Experimental results

[lab-measured] FeAsS (P21/c, at 640 nm, arsenopyrite, R1, polarised, polished section): reflectance = 51.1 %